Measured properties

When Pr (enthalpy of atomisation at 298.15 K, 298.15 K) is measured, the cohesive energy is 355.6 kJ/mol.
When Cs (atomisation enthalpy at 298.15 K, 298.15 K) is measured, the cohesive energy is 76 kJ/mol.
When TiO2 (atomisation enthalpy at 298 K, 298 K) is measured, the cohesive energy is 1913 kJ/mol.
When Po (atomisation enthalpy at 298.15 K, 298 K) is measured, the cohesive energy is 146 kJ/mol.
When Zr (enthalpy of atomisation at 298.15 K, 298 K) is measured, the cohesive energy is 593 kJ/mol.
Researchers measured Cr (bcc, atomization enthalpy at 298.15 K, not 0 K, 298.15 K) and found that its cohesive energy is 396.6 kJ/mol.
Researchers measured Ta (bcc) and found that its cohesive energy is 781.2 kJ/mol.
When Os (heat of sublimation at 25 C, 298 K) is measured, the cohesive energy is 791 kJ/mol.
Researchers measured Tm (0 K) and found that its cohesive energy is 233 kJ/mol.
Researchers measured Bi2O3 (enthalpy of atomisation at 298.15 K, 298 K) and found that its cohesive energy is 1735.6 kJ/mol.
Researchers measured Te (heat of atomization at 25 C, 298 K) and found that its cohesive energy is 197 kJ/mol.
When V (sublimation energy at 298 K, 298 K) is measured, the cohesive energy is 515 kJ/mol.
When V (atomisation enthalpy at 298.15 K, 298 K) is measured, the cohesive energy is 514.2 kJ/mol.
Researchers measured Rb (standard sublimation enthalpy, 298 K) and found that its cohesive energy is 80.9 kJ/mol.
Researchers measured La (sublimation enthalpy) and found that its cohesive energy is 431 kJ/mol.
When Rb (sublimation enthalpy) is measured, the cohesive energy is 83.3 kJ/mol.